Cu2MgSiS4
Band gap: 3.2 eV

Hg3Bi2S2Cl8
Band gap: 3.26 eV